Laboratory data

[experimental] Lu (P63/mmc, hcp, elastic): Debye temperature = 184 K
[experimental] Ba8Zn8Ge38 (clathrate, slow cooled, diffraction): Debye temperature = 279 K
[experimental] V3Ir (A15): Debye temperature = 445 K
[experimental] Al (fit at T near theta/2, calorimetric): Debye temperature = 385 K
[experimental] Tb (α, elastic): Debye temperature = 173 K
[experimental] KCl (fit to heat capacity over a wide temperature range, pre-1926 data, calorimetric): Debye temperature = 230 K
[experimental] Sn (limit as T approaches 0 K): Debye temperature = 199 K
[experimental] CeNi5 (calorimetric): Debye temperature = 347 K
[experimental] LiCl (Fm-3m, rock salt, from room-temperature elastic constants, Hill average, elastic, 295 K): Debye temperature = 392 K
[experimental] GaAs (calorimetric, 200 K): Debye temperature = 358 K
[experimental] NdOs4Sb12 (filled skutterudite, from fit with added Einstein term for Nd, calorimetric): Debye temperature = 255 K
[experimental] Ho (at 0 K, elastic): Debye temperature = 190 K